Laboratory data

La | experimental | resistivity 54 μΩ cm
Cu (99.9% pure, 293 K) | experimental | resistivity 1.78 μΩ cm
Al0.998Si0.002 (polycrystal, solid solution, solution treated at 500 C and water quenched, 293 K) | experimental | resistivity 2.65 μΩ cm
Ti (600 K) | experimental | resistivity 106 μΩ cm
K (Im-3m, bcc, 273 K) | experimental | resistivity 6.29 μΩ cm
Ni0.777Fe0.223 (polycrystal, solid solution, composition converted from nominal wt%, annealed in H2 and quenched from 600 C) | experimental | resistivity 20 μΩ cm
Ho (polycrystal, 1273 K) | experimental | resistivity 195 μΩ cm
Mn1.80Co0.20Sb (P4/nmm, Mn2Sb type, tetragonal, antiferromagnetic state, at exchange inversion transition) | experimental | resistivity 310 μΩ cm
Zn (at standard temperature, along c) | experimental | resistivity 6.05 μΩ cm
Ta (Im-3m, bcc, 3000 K) | experimental | resistivity 105.6 μΩ cm
V (293 K) | experimental | resistivity 18 μΩ cm
Ni (conductivity, phonon-limited (ideal) part, 300 K) | experimental | resistivity 6.99 μΩ cm